Experimental results

As measured, Na2Si5O11 (amorphous, glass, self-diffusion, for Na, 623 to 773 K) is found to have a diffusion prefactor D0 of 0.038 cm²/s. NiO (impurity diffusion, for Mg, 1073 to 1973 K) was studied experimentally, and its diffusion prefactor D0 equals 0.0092 cm²/s. As measured, Ge (donor dopant, for P) is found to have a diffusion prefactor D0 of 2.5 cm²/s. Ge (intrinsic diffusion, from phosphosilicate glass source, for P, 1123 to 1173 K) was studied experimentally, and its diffusion prefactor D0 equals 2.05 cm²/s. As measured, Al0.978Mg0.022 (interdiffusion, for Mg, 668 to 808 K) is found to have a diffusion prefactor D0 of 13.8 cm²/s. As measured, Si (neutral-vacancy component only, for Ga) is found to have a diffusion prefactor D0 of 0.37 cm²/s. Fe0.951Mn0.049 (polycrystal, for Fe, 1263 to 1573 K) was studied experimentally, and its diffusion prefactor D0 equals 0.066 cm²/s. Ti (polycrystal, β, second of two listed Arrhenius terms, for Mo, 1173 to 1873 K) was studied experimentally, and its diffusion prefactor D0 equals 20 cm²/s. As measured, Si (singly positive defect component, equilibrium, for B) is found to have a diffusion prefactor D0 of 0.76 cm²/s. As measured, Al (for Si) is found to have a diffusion prefactor D0 of 0.9 cm²/s. As measured, Th (polycrystal, β, for Nb, 1643 to 1933 K) is found to have a diffusion prefactor D0 of 0.5 cm²/s. As measured, Fe93.2Co6.8 (polycrystal, bcc, for Co, 1153 to 1193 K) is found to have a diffusion prefactor D0 of 5.72e-05 cm²/s. AuCd (Pm-3m, B2, for Cd, 573 to 863 K) was studied experimentally, and its diffusion prefactor D0 equals 0.23 cm²/s. As measured, Al (for Cu) is found to have a diffusion prefactor D0 of 0.08 cm²/s. As measured, Al (wrought Al, for Si, 723 to 873 K) is found to have a diffusion prefactor D0 of 0.6 cm²/s. Fe (for Fe) was studied experimentally, and its diffusion prefactor D0 equals 2 cm²/s.